Laboratory data

composition	defect level above the valence band (measured) [eV]
SiC (P63mc, 6H, shallow acceptor, hexagonal site (h), for Ga)	0.317
C (Fd-3m, diamond, acceptor, for B)	0.35
GaP (F-43m, zincblende, acceptor, Ga site, for Cd)	0.1022
GaAs (F-43m, acceptor, for Mg)	0.029
GaAs (film, hole trap near strained InAs/GaAs quantum dot layer, thermal activation energy, Be-doped p-type, for dislocation)	0.34
Ge (acceptor, for Zn)	0.031
Ge (electrically determined activation energy, irradiated compensated crystal, for divacancy)	0.16
Ge (acceptor, first level, for Pt)	0.04